## ZnSe (zincblende)
Experimental results
electron affinity: 4.1 eV

## SiC (4H)
Experimental results
electron affinity: 3.2 eV

## Si
Experimental results
electron affinity: 4 eV

## ZnS
Experimental results
electron affinity: 3.4 eV